Experimental results

When ReSi (incongruent) is measured, the melting point is 1880 °C.
When CrF5 (VF5 type) is measured, the melting point is 30 °C.
Researchers measured Na5Pb2 and found that its melting point is 400 °C.
Researchers measured BaGe2 and found that its melting point is 1050 °C.
Researchers measured Fe (δ (bcc)) and found that its melting point is 1540 °C.
Researchers measured Y2O3 (in air) and found that its melting point is 2380 °C.
When Na2Si2O5 is measured, the melting point is 884 °C.
Researchers measured RbCl and found that its melting point is 720 °C.
Researchers measured Pt0.552Rh0.448 and found that its melting point is 1920 °C.
Researchers measured Na2S2O3(H2O)5 (semi-congruent) and found that its melting point is 48 °C.
When P4O6 (approximate value) is measured, the melting point is 24 °C.
When NH4H2PO2 (orthorhombic) is measured, the melting point is 200 °C.
When UN (cubic) is measured, the melting point is 2900 °C.
When CrCl3 (in sealed quartz tube) is measured, the melting point is 1150 °C.
Researchers measured Ti3Al and found that its melting point is 1600 °C.
Researchers measured Sm2O3 and found that its melting point is 2270 °C.
Researchers measured Pt0.848Ir0.152 (solidus) and found that its melting point is 1790 °C.
Researchers measured MnSi2 (tetragonal) and found that its melting point is 1150 °C.
Researchers measured Be17Nb2 (hR19) and found that its melting point is 1800 °C.
When Nd2S3 is measured, the melting point is 2010 °C.
Researchers measured CsCdBr3 and found that its melting point is 421 °C.
Researchers measured Ar (fcc) and found that its melting point is -189 °C.
When Cu2GeS3 is measured, the melting point is 955 °C.
When K2CO3 is measured, the melting point is 897 °C.
When ThB6 is measured, the melting point is 2450 °C.
When WC (β, incongruent) is measured, the melting point is 2780 °C.
Researchers measured ZnS and found that its melting point is 1860 °C.
Researchers measured NaOH (orthorhombic) and found that its melting point is 318 °C.
When K2BaAl4Si8O24 (hyalophane) is measured, the melting point is 1350 °C.
When KAlSi3O8 (orthoclase, incongruent) is measured, the melting point is 1150 °C.
Researchers measured Na7Zr6F31 and found that its melting point is 525 °C.
Researchers measured FeVO4 and found that its melting point is 870 °C.